| compound | unit cell, experimental |
|---|---|
| MnF2 (powder, MnF2 IV, α-PbO2 type, quenched sample containing MnF2 I) | a = 4.96 Å, b = 5.8 Å, c = 5.359 Å |